Measured properties

composition, source, density [g/cm³]
"FeCl3C6.87 (stage 1 graphite intercalation compound, from HOPG)", experimental, 2.39